As measured, Cs12In4P8 (triclinic) is found to have a unit cell of a = 9.662 Å, b = 12.884 Å, c = 15.84 Å.
As measured, Ti0.96Os0.04 (Im-3m, bcc) is found to have a unit cell of a = 3.25 Å.
Li3TaO4 (α (high-temperature)) was studied experimentally, and its unit cell equals a = 6.018 Å, b = 5.995 Å, c = 12.865 Å.
Ni6Co2(CO3)(OH)16(H2O)4 (comblainite) was studied experimentally, and its unit cell equals a = 3.038 Å, c = 22.79 Å.
Os(NO)(NH3)4(NO3)Cl2(H2O)0.5 was studied experimentally, and its unit cell equals a = 12.403 Å, b = 6.72 Å, c = 25.773 Å.
As measured, BaFe12O19 (P63/mmc, powder, magnetoplumbite, 298 K) is found to have a unit cell of a = 5.89 Å, c = 23.215 Å.
As measured, CePt5 (P6/mmm, D2d) is found to have a unit cell of a = 5.369 Å, c = 4.385 Å.
As measured, TaC0.78 (Fm-3m, B1 (NaCl type)) is found to have a unit cell of a = 4.423 Å.
Hf1.25Te2 (P-3m1, CdI2 type) was studied experimentally, and its unit cell equals a = 3.951 Å, c = 6.651 Å.
As measured, Pb4FeSb6S14 (jamesonite) is found to have a unit cell of a = 15.71 Å, b = 19.05 Å, c = 4.04 Å.
As measured, NiP2 (PdP2 type, 298 K) is found to have a unit cell of a = 6.366 Å, b = 5.615 Å, c = 6.072 Å.
Zr0.8Mn2.2 (P63/mmc, C14, baked) was studied experimentally, and its unit cell equals a = 5.004 Å.
Fe60Al12Si28 (Pm-3m, B2, annealed, ordered, 298 K) was studied experimentally, and its unit cell equals a = 2.82 Å.
Ag5Ba (P6/mmm, D2d) was studied experimentally, and its unit cell equals a = 5.71 Å, c = 4.64 Å.
As measured, HI (II, 100 K) is found to have a unit cell of a = 6.049 Å, b = 6.127 Å, c = 6.566 Å.
As measured, Nd1.093Fe4B4 (298 K) is found to have a unit cell of a = 7.117 Å.
As measured, CdGa2S4 (thiogallate) is found to have a unit cell of a = 5.577 Å, c = 10.08 Å.
As measured, La4CoS7 (P63, hexagonal) is found to have a unit cell of a = 10.285 Å, c = 5.747 Å.
As measured, LiAlB2O5 (powder) is found to have a unit cell of a = 9.902 Å, c = 9.348 Å.
Sr(Mg0.5Os0.5)O3 (perovskite type, tetragonal) was studied experimentally, and its unit cell equals a = 7.86 Å, c = 7.92 Å.
HfN (film, activated reactive evaporation coating) was studied experimentally, and its unit cell equals a = 4.534 Å.
Sm2(SO4)3(H2O)8 (alternative monoclinic cell setting, beta near 118 deg) was studied experimentally, and its unit cell equals a = 20.3 Å, b = 6.76 Å, c = 13.53 Å.
Bi3.25Pr0.75Ti3O12 (powder, orthorhombic) was studied experimentally, and its unit cell equals a = 5.41 Å, b = 5.416 Å, c = 32.816 Å.
Cu41Sn11 (F-43m, δ, Cu41Sn11 type) was studied experimentally, and its unit cell equals a = 17.98 Å.
As measured, Sr2FeMoO6 (tetragonal double perovskite) is found to have a unit cell of a = 5.57 Å, c = 7.9 Å.
As measured, Cs (Im-3m, bcc, 298 K) is found to have a unit cell of a = 6.13 Å.
K2CS3(H2O) was studied experimentally, and its unit cell equals a = 6.759 Å, b = 17.066 Å, c = 6.418 Å.
As measured, LaPt1.85Ge2.15 (P4/nmm) is found to have a unit cell of a = 4.396 Å, c = 10.031 Å.
As measured, MoSe2 (hexagonal, 298 K) is found to have a unit cell of a = 3.288 Å, c = 12.9 Å.
As measured, Mn4La6(SiO4)6(OH)2 (P63/m, apatite) is found to have a unit cell of a = 9.66 Å, c = 7.05 Å.
Ca3Al6Si12O36(H2O)18 (levyne) was studied experimentally, and its unit cell equals a = 13.32 Å.
As measured, LiH (Fm-3m, NaCl type, 6Li isotope, 300 K) is found to have a unit cell of a = 4.085 Å.